Laboratory data

[lab-measured] Sb (standard atomisation enthalpy at 298 K, 298 K): cohesive energy = 264 kJ/mol
[lab-measured] C (enthalpy of atomization): cohesive energy = 714 kJ/mol
[lab-measured] Pb (bulk heat of sublimation): cohesive energy = 195 kJ/mol
[lab-measured] Ni (standard enthalpy of atomization at 298 K, 298 K): cohesive energy = 430 kJ/mol